{"formula": "Ag (4s, for Ag)", "source": "experimental", "core-level binding energy [eV]": 97}
{"formula": "As2O3 (3d, for As)", "source": "experimental", "core-level binding energy [eV]": 44.9}
{"formula": "Si ((100) face, 2p, p-type, lowest doped (7 ohm cm), hydrogen-passivated surface, for Si)", "source": "experimental", "core-level binding energy [eV]": 99.61}
{"formula": "Tb (3s, for Tb)", "source": "experimental", "core-level binding energy [eV]": 1968}